Laboratory data

Task: give the experimental result for ZnO (film, wurtzite, transmittance).
Answer: optical gap 3.37 eV

Q: What optical gap has been measured for SnO2 (film, direct, Sb-doped, on fused quartz or borosilicate glass, approximate, Tauc plot)?
A: 3.75 eV.

Q: What optical gap has been measured for La2O3?
A: 5.3 eV.

Q: What optical gap has been measured for PbCrO4 (crocoite, absorption edge before compression, optical absorption)?
A: 2.25 eV.

Task: give the experimental result for NaNbO3 (powder, orthorhombic, direct, diffuse reflectance).
Answer: optical gap 3.15 eV

Task: give the experimental result for MgO.
Answer: optical gap 7.8 eV

Q: What optical gap has been measured for TiO2 (I41/amd, film, anatase, indirect Tauc plot, porous micro-arc oxidation film, diffuse reflectance)?
A: 3.02 eV.

Task: give the experimental result for In2O3 (film, undoped film, Tauc plot).
Answer: optical gap 3.45 eV